Values from experiment

- LiGaO2 (at 2800 nm, x and z indices not resolved, greatest principal value): refractive index (lab-measured) 1.7
- Zn2AsO4OH (at 589 nm, least principal value): refractive index (lab-measured) 1.7
- Bi12GeO20: refractive index (lab-measured) 2.5
- NH4HCO3 (at 589 nm, middle principal value, 298 K): refractive index (lab-measured) 1.5
- H6K3Al5(PO4)8(H2O)18 (at 589 nm, taranakite, in the basal plane): refractive index (lab-measured) 1.5
- K2Pb(Si2O5)2 (at 589 nm, greatest principal value): refractive index (lab-measured) 1.6
- LiNaSO4 (at 589 nm, hexagonal, in the basal plane): refractive index (lab-measured) 1.5
- CdSe (film, at 8000 nm): refractive index (lab-measured) 2.4
- (NPCl2)5 (middle principal value): refractive index (lab-measured) 1.6
- PbSe (at 619.9 nm): refractive index (lab-measured) 3.6
- Na2Al2Si3O10(H2O)3 (at 589 nm, paranatrolite, middle principal value): refractive index (lab-measured) 1.5
- As2S3 (P21/c, at 671 nm, orpiment, least principal value): refractive index (lab-measured) 2.4
- SmF3 (film, at 400 nm): refractive index (lab-measured) 1.6
- SiO2 (amorphous, at 2.84703e+06 nm, fused silica, at 105.3 GHz): refractive index (lab-measured) 1.9
- H2KFe(PO4)2 (at 589 nm, greatest principal value): refractive index (lab-measured) 1.7
- InSb (below the absorption edge): refractive index (lab-measured) 4.1
- Cu(UO2)2(PO4)2(H2O)8 (at 589 nm, metatorbernite, tetragonal, in the basal plane): refractive index (lab-measured) 1.6
- PbFe2(AsO4)2(OH)2 (at 589 nm, carminite, natural mineral, Cornwall, greatest principal value): refractive index (lab-measured) 2.1
- YPO4 (at 589 nm, along c): refractive index (lab-measured) 1.8
- Ca9Al2V28O80(H2O)56 (I41/amd, at 589 nm, sherwoodite, along c): refractive index (lab-measured) 1.7
- BaF2 (at 1000 nm): refractive index (lab-measured) 1.5
- BaF2 (approximate): refractive index (lab-measured) 1.4
- NaCa2Mg5AlSi7O22(OH)2 (at 589 nm, edenite, anisotropic crystal): refractive index (lab-measured) 1.6
- CsF (at 589 nm, six-coordinate): refractive index (lab-measured) 1.5